Experimental results

[measured] Au (Fm-3m, fcc): heat of fusion = 12.5 kJ/mol
[measured] TeCl2: heat of fusion = 14.7 kJ/mol
[measured] CdI2: heat of fusion = 20.9 kJ/mol
[measured] Nd: heat of fusion = 7.1 kJ/mol
[measured] Na2CO3: heat of fusion = 28 kJ/mol
[measured] Cu2S: heat of fusion = 10.9 kJ/mol
[measured] Ag2SO4: heat of fusion = 16.7 kJ/mol
[measured] NaCN: heat of fusion = 8.787 kJ/mol
[measured] CaFe2O4: heat of fusion = 108.3 kJ/mol
[measured] P (red): heat of fusion = 20.29 kJ/mol
[measured] CaCl2(H2O)4: heat of fusion = 29.86 kJ/mol
[measured] Ca: heat of fusion = 8.67 kJ/mol
[measured] Hg (solid): heat of fusion = 2.331 kJ/mol
[measured] Cu: heat of fusion = 13.46 kJ/mol
[measured] Si: heat of fusion = 50.62 kJ/mol
[measured] V2O5: heat of fusion = 65.27 kJ/mol
[measured] Pb (Fm-3m, A1 (fcc)): heat of fusion = 4.772 kJ/mol
[measured] Li2MoO4: heat of fusion = 49 kJ/mol
[measured] Pu: heat of fusion = 2.84 kJ/mol
[measured] Mg: heat of fusion = 8.69 kJ/mol
[measured] LiF: heat of fusion = 27.05 kJ/mol
[measured] LaCl3: heat of fusion = 55 kJ/mol
[measured] Mg3Bi2: heat of fusion = 106 kJ/mol
[measured] Fe0.947O: heat of fusion = 31.34 kJ/mol
[measured] O2 (solid, at the triple point): heat of fusion = 0.4448 kJ/mol
[measured] Sr: heat of fusion = 8.3 kJ/mol
[measured] N2H4 (P21/m, monoclinic): heat of fusion = 12.66 kJ/mol
[measured] Ni: heat of fusion = 17.5 kJ/mol
[measured] H2O (ice I): heat of fusion = 6.02 kJ/mol
[measured] Ca2P2O7: heat of fusion = 100.8 kJ/mol
[measured] In: heat of fusion = 3.29 kJ/mol
[measured] Na2CO3: heat of fusion = 31 kJ/mol